Laboratory data

FeCl2(NH3)6 (for Fe, 100 K) | measured | quadrupole splitting 1.5 mm/s
SnMg2O4 (Fd-3m, inverse spinel, Sn(IV) on B sites, for Sn) | measured | quadrupole splitting 1.1 mm/s
Mg0.9Fe0.1Al3BSiO9 (grandidierite, Fe3+, for Fe, 298 K) | measured | quadrupole splitting 1.2 mm/s
XeF2 (solid, for Xe) | measured | quadrupole splitting 39 mm/s
Li2.44Ti2.83Fe0.13O7 (Pnma, ramsdellite, octahedral Fe(II), 20% subspectrum; electrochemically lithiated, for Fe) | measured | quadrupole splitting 2.21 mm/s
SnS (for Sn, 78 K) | measured | quadrupole splitting 0.91 mm/s
FeOOH (akaganeite, for Fe, 297 K) | measured | quadrupole splitting 0.5 mm/s
BaFe2As2 (Fmmm, orthorhombic, magnetically ordered state, for Fe, 4.2 K) | measured | quadrupole splitting 0.04 mm/s
SnO (black, for Sn, 77 K) | measured | quadrupole splitting 1.45 mm/s
LaFe12B6 (18g site, read from figure, for Fe, 298 K) | measured | quadrupole splitting 0.67 mm/s
Ca2.93Mn0.03Na0.03Mg0.07Al0.10Ti0.44Fe1.67Si2.74O12 (powder, garnet, Fe2+ at tetrahedral Z site, for Fe, 298 K) | measured | quadrupole splitting 1.66 mm/s
FeN0.098 (Fm-3m, austenite, Fe with two N neighbours (random-model fit), for Fe) | measured | quadrupole splitting 0.72 mm/s
Pa (for Pa, 4.2 K) | measured | quadrupole splitting 7.8 mm/s
FeCl2(H2O)4 (for Fe, 77 K) | measured | quadrupole splitting 3.1 mm/s
YFe0.25Cr0.75O3 (powder, orthorhombic perovskite, paramagnetic doublet, for Fe, 300 K) | measured | quadrupole splitting 0.28 mm/s
FeS2 (Pa-3, pyrite, for Fe) | measured | quadrupole splitting 0.606 mm/s
Mg0.914Fe0.076Al1.999O4 (Fd-3m, spinel, tetrahedral Fe2+, minor doublet; natural, unannealed, for Fe, 80 K) | measured | quadrupole splitting 2.44 mm/s
CaLaBaCu2.88Fe0.12O7 (P4/mmm, doublet E, Fe clusters in Cu(1) sites, for Fe, 298 K) | measured | quadrupole splitting 0.64 mm/s
Fe3(PO4)2(H2O)4 (ludlamite, Fe2+ at M2 site, for Fe) | measured | quadrupole splitting 2.42 mm/s
FeS2 (pyrite, for Fe, 300 K) | measured | quadrupole splitting 0.614 mm/s
Zr3Fe (stable, Re3B type, for Fe, 298 K) | measured | quadrupole splitting 0.91 mm/s
FeO(OH) (powder, akaganeite (β), doublet D2, Cl-containing, undoped, sample Aka-0.40, for Fe, 298 K) | measured | quadrupole splitting 0.95 mm/s
SrFe2Cr10O19 (4f1 site, paramagnetic, for Fe, 295 K) | measured | quadrupole splitting 0.34 mm/s
FeAsS (arsenopyrite, main Fe site with 3S3As ligands, natural sample, for Fe) | measured | quadrupole splitting 1.09 mm/s